| formula | unit cell, measured |
|---|---|
| YbB66 (Fm-3c, YB66 type, single-phase sample) | a = 23.415 Å |
| La3Pd5Si | a = 13.136 Å, b = 7.436 Å, c = 7.65 Å |
| HfSb (P213, FeSi type (B20)) | a = 5.59 Å |
| Bi12(Bi0.5Fe0.5)O19.5 (I23, sillenite type) | a = 10.184 Å |
| Sn4Bi10Se19 (monoclinic) | a = 28.152 Å, b = 4.157 Å, c = 21.242 Å |
| Ni10P3Sn (T1, Ni10P3Sn type, annealed at 850 C, multiphase sample) | a = 7.675 Å |
| Cu3Al2 (γ2, D8(1-3), 38-41 at.% Al) | a = 8.69 Å |
| Ga (α, 293 K) | a = 4.519 Å, b = 7.659 Å, c = 4.526 Å |